Reported measurements

composition	static permittivity (experimental)
Al2O3 (R-3c, sapphire, at 0.5 THz, in the basal plane)	9.41
Pb5Ge3O11 (constant stress (free), along polarisation direction, along c)	40
Bi0.34Pb0.66Sc0.34Ti0.66O3 (ceramic, perovskite, Mn-modified, K11 at constant stress, poled shear-mode sample, 298 K)	1112
Pb0.45Ca0.55Fe0.475Nb0.475Sn0.05O3 (ceramic, at microwave frequency)	86